Values from experiment

Researchers measured V0.52O0.48 (298 K) and found that its formation enthalpy is -204.5 kJ/mol.
Researchers measured BN (298 K) and found that its formation enthalpy is -254.4 kJ/mol.